Reported measurements

In the laboratory, AgBr (for Ag) shows an interstitial migration energy of 11 kJ/mol.